Experimental results

[experimental] Nb0.62Ru0.38: Debye temperature = 405 K